| composition | melting point [K], experimental |
|---|---|
| POBr3 | 325 |
| Ge (diamond) | 1209 |
| CsCl (beta) | 918 |
| Ru | 2593 |
| Al (99.996% purity) | 933.5 |
| KNO3 (β) | 611 |
| CaTiO3 (cubic) | 2245 |
| MoB (I41/amd, α) | 2871 |